Laboratory data

Experiment gives Na3Bi a density of 3.7 g/cm³.